Reported measurements

composition, source, unit cell
"V3Fe3C (Fd-3m, eta (filled Ti2Ni type))", measured, a = 10.877 Å
Li2ZrO3 (tetragonal), measured, "a = 9 Å, c = 3.43 Å"
Li14Cr2N8O, measured, "a = 5.799 Å, c = 8.263 Å"
"TlBa2CaCu2O7 (1212 type, single Tl-O layer, nominal O7)", measured, "a = 3.847 Å, c = 12.74 Å"